Band gap
- CuAgZnSnS4: 1.4 eV
- CeZn: 0 eV